GaAs (film, (100) face, epitaxial Al on Ga-stabilized MBE surface, with Al, 298 K) | measured | Schottky barrier for electrons 0.72 eV
ZnO ((0001) face, Zn-terminated, n-type, with Au) | measured | Schottky barrier for electrons 1.07 eV
Si (n-type Si, with VSi2) | measured | Schottky barrier for electrons 0.64 eV
CdTe ((001) face, n-type, laterally homogeneous, image-force lowering not corrected, with Au) | measured | Schottky barrier for electrons 0.83 eV
SiC (P63mc, (0001) face, 6H, n-type, Si-face, as-deposited contact, with Pd) | measured | Schottky barrier for electrons 1.11 eV
SiC (P63mc, 4H, Si face, zero-field barrier, with Au) | measured | Schottky barrier for electrons 1.8 eV
ZnO ((0001) face, organic clean, air exposed; ideality factor 1.0, with Ru) | measured | Schottky barrier for electrons 0.92 eV
GaAs (with Ti) | measured | Schottky barrier for electrons 0.73 eV
Si (n-type, with Mo) | measured | Schottky barrier for electrons 0.61 eV
GaAs (approximate, MESFET gate contact, with LaB6) | measured | Schottky barrier for electrons 0.95 eV
Al0.48In0.52As (2.4e+16 carriers per cm³, n-type, with Pt) | measured | Schottky barrier for electrons 0.775 eV
GaP (with Mg, 300 K) | measured | Schottky barrier for electrons 1.04 eV
GaAs ((-1-1-1) face, n-type, chemically etched surface, with Ni, 300 K) | measured | Schottky barrier for electrons 0.9 eV
ZnO ((0001) face, Zn-terminated, n-type, with Ir) | measured | Schottky barrier for electrons 0.69 eV
SiC (P63mc, (0001) face, 4H, n-type, contact annealed at 300 C, with Pd) | measured | Schottky barrier for electrons 0.89 eV
InP (n-type, approximate typical value, with Al) | measured | Schottky barrier for electrons 0.3 eV